{"formula": "Al2O3 (R-3c, α, average over crystal axes, 298 to 1273 K)", "source": "lab-measured", "linear thermal expansion coefficient [10⁻⁶/K]": 8.6}
{"formula": "USi2 (P6/mmm, β, AlB2 type, along c)", "source": "lab-measured", "linear thermal expansion coefficient [10⁻⁶/K]": -25}